formula, source, resistivity [μΩ cm]
Nd, measured, 64
Al (313 K), measured, 2.9
Yb (273 K), measured, 30
"Sm (electrical conductivity, 298 K)", measured, 91